Laboratory data

Task: give the experimental result for ErFe10Cr2 (I4/mmm, ThMn12 type, 77 K).
Answer: saturation moment per atom 0.785 μB

Q: What saturation moment per atom has been measured for MgFe2O4 (spinel, slowly cooled)?
A: 0.183 μB.

Q: What saturation moment per atom has been measured for MnCoGe (P63/mmc, Ni2In type)?
A: 0.92 μB.

Q: What saturation moment per atom has been measured for Mn2Sb (P4/nmm, Cu2Sb (C38) type, extrapolated to 0 K, 0 K)?
A: 0.624 μB.

Q: What saturation moment per atom has been measured for GdFe10Si2 (I4/mmm, ThMn12 type, 4.2 K)?
A: 0.877 μB.

Q: What saturation moment per atom has been measured for Tb (α', near 0 K)?
A: 9.34 μB.

Task: give the experimental result for GdCo3 (crystalline compound, 4.2 K).
Answer: saturation moment per atom 0.55 μB

Q: What saturation moment per atom has been measured for Co0.8Zn0.2Fe2O4 (extrapolated to 0 K and infinite field, 0 K)?
A: 0.696 μB.

Task: give the experimental result for Fe2B (extrapolated to 0 K, 0 K).
Answer: saturation moment per atom 1.27 μB

Q: What saturation moment per atom has been measured for ErCo0.66Fe1.34H3.5 (Fd-3m, MgCu2 type)?
A: 0.446 μB.

Task: give the experimental result for Y3Fe5O12 (cubic, low temperature).
Answer: saturation moment per atom 0.25 μB

Q: What saturation moment per atom has been measured for Ni0.86Ti0.14?
A: 0.103 μB.

Q: What saturation moment per atom has been measured for Mg0.52Mn0.51Fe1.97O4.001 (290 K)?
A: 0.343 μB.

Task: give the experimental result for NiMn2O4 (cation distribution parameter y = 0.80).
Answer: saturation moment per atom 0.0943 μB

Task: give the experimental result for Mn3SnC (perovskite, ferromagnetic, per Mn atom).
Answer: saturation moment per atom 0.42 μB

Q: What saturation moment per atom has been measured for GdCo2B2 (at 7 T, 4.2 K)?
A: 1.39 μB.

Q: What saturation moment per atom has been measured for Ho (below 20 K, field above 5 kOe along easy axis, along [10-10])?
A: 10.3 μB.

Q: What saturation moment per atom has been measured for NiFeVO4 (spinel, 0 K)?
A: 0.1 μB.

Q: What saturation moment per atom has been measured for HoCo2B2C (extrapolated to infinite field, 1.3 K)?
A: 1.22 μB.

Task: give the experimental result for Pr2Co12Si2B (295 K).
Answer: saturation moment per atom 0.582 μB

Q: What saturation moment per atom has been measured for Dy3Fe27.9V1.1H3.9 (C2/m, powder, 298 K)?
A: 1.09 μB.

Q: What saturation moment per atom has been measured for La(Ni0.925Al0.075)13?
A: 0.12 μB.

Task: give the experimental result for Co2MnSi (Fm-3m, L2_1 Heusler).
Answer: saturation moment per atom 1.25 μB

Task: give the experimental result for Co (0 K).
Answer: saturation moment per atom 1.7 μB

Task: give the experimental result for Ni (Fm-3m, fcc).
Answer: saturation moment per atom 0.6 μB

Task: give the experimental result for Co2FeSi (bulk sample).
Answer: saturation moment per atom 1.5 μB

Task: give the experimental result for Fe (at absolute zero).
Answer: saturation moment per atom 2.22 μB

Q: What saturation moment per atom has been measured for FeB (α, printed per 3d atom)?
A: 0.625 μB.

Task: give the experimental result for Tm (low-temperature saturation in applied field, 0 K).
Answer: saturation moment per atom 7.14 μB

Task: give the experimental result for Fe (0 K).
Answer: saturation moment per atom 2.218 μB

Q: What saturation moment per atom has been measured for Zn0.98Mn0.02O?
A: 0.0016 μB.

Task: give the experimental result for Sr1.9Na0.03FeMoO6 (I4/m, polycrystal, double perovskite, tetragonal I4/m, 86.59% Fe/Mo order, Na content by ICP, 5 K).
Answer: saturation moment per atom 0.319 μB